## BaTiO3 (at 633 nm, cubic, above Curie temperature)
Lab-measured results
refractive index: 2.42

## MgAlBO4 (Pnma, at 589 nm, sinhalite, middle principal value)
Lab-measured results
refractive index: 1.698

## KBr (at 14000 nm)
Lab-measured results
refractive index: 1.515

## PbFe6(SO4)4(OH)12 (at 589 nm, plumbojarosite, along c)
Lab-measured results
refractive index: 1.786

## AlVO4(H2O)3.25 (at 589 nm, steigerite, mean of indices)
Lab-measured results
refractive index: 1.71

## CaO (at 589 nm)
Lab-measured results
refractive index: 1.838

## Ca8Si3O14(H2O)3 (at 589 nm, least principal value)
Lab-measured results
refractive index: 1.63

## K0.005Na0.195Ca0.8Al1.8Si2.2O8 (at 589 nm, plagioclase, heat-treated, after heat treatment, greatest principal value)
Lab-measured results
refractive index: 1.5765

## AgBr (at 589 nm, bromyrite, cubic)
Lab-measured results
refractive index: 2.25

## K2ZnSiO4 (at 589 nm, isometric)
Lab-measured results
refractive index: 1.622

## PbF2 (at 5000 nm)
Lab-measured results
refractive index: 1.708

## Ca5(PO4)3Cl (at 589 nm, chlorapatite, in the basal plane)
Lab-measured results
refractive index: 1.6684

## C (Fd-3m, at 589 nm, diamond, yellow light, wavelength not stated exactly)
Lab-measured results
refractive index: 2.42

## (NH4)0.07K0.93H2PO4 (film, at 589.3 nm, epitaxial single-crystal film on (100) KDP, in the basal plane)
Lab-measured results
refractive index: 1.5105

## LiNbO3 (in the basal plane)
Lab-measured results
refractive index: 2.24

## Al2SiO4F2 (at 589 nm, topaz, mean of highest and lowest indices)
Lab-measured results
refractive index: 1.63

## RbBr (at 351 nm)
Lab-measured results
refractive index: 1.6

## CaAl12O19 (approximate, 1-2% Nd)
Lab-measured results
refractive index: 1.7

## K2S3O6 (Pnma, at 589 nm, K5_1 type, greatest principal value)
Lab-measured results
refractive index: 1.602

## Ta2O5 (film, anti-reflection coating)
Lab-measured results
refractive index: 2.1

## SrSO4 (at 656 nm, celestine, greatest principal value, 293 K)
Lab-measured results
refractive index: 1.6284

## Cu(UO2)2(AsO4)2(H2O)8 (P42/n, at 589 nm, metazeunerite, along c)
Lab-measured results
refractive index: 1.626

## SiO2 (at 589 nm, quartz, least principal value)
Lab-measured results
refractive index: 1.54

## CaCO3 (R-3c, at 589 nm, calcite, along c)
Lab-measured results
refractive index: 1.49

## Ga (at 633 nm, labelled ordinary ray)
Lab-measured results
refractive index: 2.4

## TiO2 (P42/mnm, powder, rutile, pigment, direction-averaged)
Lab-measured results
refractive index: 2.7

## Cu2Cl(OH)3 (at 589 nm, atacamite, greatest principal value)
Lab-measured results
refractive index: 1.88

## RbH2PO4 (at 1064.2 nm, along c, 298 K)
Lab-measured results
refractive index: 1.47

## Cu2(OH)3Cl (atacamite, green light, greatest principal value)
Lab-measured results
refractive index: 1.88

## Sr2B11O16(OH)5(H2O) (at 589 nm, veatchite-A, least principal value)
Lab-measured results
refractive index: 1.549

## S (at 535 nm, orthorhombic, least principal value, 293 K)
Lab-measured results
refractive index: 1.9764

## Fe2(SO4)3(H2O)6 (at 589 nm, lausenite, artificial crystals, least principal value)
Lab-measured results
refractive index: 1.605